{"formula": "W (1000 K)", "source": "lab-measured", "linear thermal expansion coefficient [10⁻⁶/K]": 5.04}
{"formula": "Sb (along c)", "source": "lab-measured", "linear thermal expansion coefficient [10⁻⁶/K]": 17}
{"formula": "SiC (ceramic, sintered with B additive, density 3.10 g/cm3, 293 to 1273 K)", "source": "lab-measured", "linear thermal expansion coefficient [10⁻⁶/K]": 4.9}
{"formula": "Si3N4 (hexagonal, along c, 373 to 473 K)", "source": "lab-measured", "linear thermal expansion coefficient [10⁻⁶/K]": 2.8}
{"formula": "Mg (polycrystal, 293 to 373 K)", "source": "lab-measured", "linear thermal expansion coefficient [10⁻⁶/K]": 25.9}
{"formula": "CaTiO3 (ceramic, perovskite, 92% dense, 298 to 1000 K)", "source": "lab-measured", "linear thermal expansion coefficient [10⁻⁶/K]": 10.83}
{"formula": "Sc (P63/mmc, hcp (α), average over directions, 298 K)", "source": "lab-measured", "linear thermal expansion coefficient [10⁻⁶/K]": 10.26}
{"formula": "La2NiO4 (ceramic, apparent average in air, oxygen-nonstoichiometric, 400 to 1290 K)", "source": "lab-measured", "linear thermal expansion coefficient [10⁻⁶/K]": 13.6}